By experiment, one obtains for MgSO4(H2O)6 (hexahydrite) a monoclinic angle β of 98 °.